Another example is CdSnSCl2, with a bandgap of approximately 2.87 eV.

What is the bandgap of Pb0.8Sn0.2Te? It is 0.2 eV.

Take the bandgap of BaSn(PO4)2 to be approximately 3.65 eV.

What is the bandgap of SbSn? It has none, as it is a metal.

The conduction band of Ga4SnSe7 lies around 2.55 eV above its valence band.

KInSn2S6 exhibits a bandgap of 2.17 eV.

Consider SnTe, which has a bandgap of approximately 0.18 eV.

Cu2CdSnSe4 is a semiconductor whose bandgap is 0.94 eV.

What is the bandgap of Li2MgSnSe4? It is 2.62 eV.

Sr2SnSe3F2 is a semiconductor. Its bandgap is 2.24 eV.